La2Fe14B (4e site, for Fe, 298 K) | experimental | hyperfine field 28 T
FePd (P4/mmm, polycrystal, L1_0, one of two ordered components (49%), annealed 40 h at 713 K, order parameter 0.81, for Fe, 298 K) | experimental | hyperfine field 26 T
Fe (dilute impurity in iron host, for Nb) | experimental | hyperfine field 27 T
Fe55Si45 (amorphous, mean over Fe sites, for Fe, 0 K) | experimental | hyperfine field 4.2 T
Bi0.665Dy0.035Pb0.3Fe0.85Nb0.15O3 (R3c, ceramic, rhombohedral perovskite, sextet 3, Pb(Fe0.5Nb0.5)O3-like site, 16% area, for Fe, 11 K) | experimental | hyperfine field 54 T
Fe2B (polycrystal, phase in multiphase ribbon annealed at 600 C, for Fe, 298 K) | experimental | hyperfine field 23 T
Y2Co14B (8j2 site, for Co, 4.2 K) | experimental | hyperfine field 11 T
Fe (dilute impurity in iron host, for Pu) | experimental | hyperfine field 113 T
FeOOH (akaganeite (β), first of three sextets, for Fe, 77 K) | experimental | hyperfine field 47 T
Lu2Fe14B (8j2 site, for Fe, 298 K) | experimental | hyperfine field 31 T
FeOOH (C2/m, akaganeite (β), average of broadened sextets, for Fe, 77 K) | experimental | hyperfine field 47 T
Dy3Fe27.4Cr1.6 (Fe site type 4, for Fe, 4.2 K) | experimental | hyperfine field 28 T
Bi0.475Dy0.025Pb0.5Fe0.75Nb0.25O3 (P4mm, ceramic, tetragonal perovskite, subspectrum S2, 50.7% area, for Fe, 77 K) | experimental | hyperfine field 53 T
SrFe12O19 (M-type hexaferrite, 12k octahedral site, for Fe, 298 K) | experimental | hyperfine field 42 T
Gd (for Gd) | experimental | hyperfine field 35 T
Fe2O3 (maghemite, same for both sextets, for Fe, 298 K) | experimental | hyperfine field 50 T
Co (low temperature, field negative in sign, for Co) | experimental | hyperfine field 23 T
Fe3O4 (magnetite, inverse spinel, tetrahedral A site, for Fe, 298 K) | experimental | hyperfine field 49 T
HgCr2Se4 (A site, 199mHg probe, for Hg, 10 K) | experimental | hyperfine field 42 T
Ba3Co2Fe24O41 (polycrystal, Z-type hexaferrite, average over sites, for Fe, 4.2 K) | experimental | hyperfine field 55 T
Na3Fe5O9 (C2/c, average over three Fe3+ sites, for Fe) | experimental | hyperfine field 51 T
CoFe2O4 (Fd-3m, spinel, B site with 0 Co nearest A neighbours, quenched sample, for Fe, 298 K) | experimental | hyperfine field 52 T
NpB2C (R-3m, polycrystal, ThB2C type, 3a site, average of three fitted components, for Np, 4 K) | experimental | hyperfine field 65 T
Y0.9995Gd0.0005Ba2(Cu0.99Fe0.01)3O6.02 (powder, species C, high-spin Fe3+ at Cu(2) site, for Fe, 298 K) | experimental | hyperfine field 28 T